Co2MnGa (Fm-3m, L21, 298 K) by measurement -> unit cell a = 5.77 Å
In2CaO4 (tetragonal) by measurement -> unit cell a = 6.213 Å, c = 9.842 Å
NaLiAl2(Al2Si2O10)(OH)2 (ephesite-2M1) by measurement -> unit cell a = 5.12 Å, b = 8.853 Å, c = 19.303 Å
Ni3Sn4 (D7a) by measurement -> unit cell a = 12.214 Å, b = 4.06 Å, c = 5.219 Å
ScAlO3 (GdFeO3-type orthorhombic perovskite, 298 K) by measurement -> unit cell a = 4.936 Å, b = 5.231 Å, c = 7.201 Å
In (face-centered tetragonal, face-centered tetragonal cell) by measurement -> unit cell a = 4.59 Å, c = 4.94 Å
MgSiH2O4 (phase H) by measurement -> unit cell a = 4.733 Å, b = 4.325 Å, c = 2.842 Å
Ti2O3 (rhombohedral) by measurement -> unit cell a = 5.139 Å, c = 13.659 Å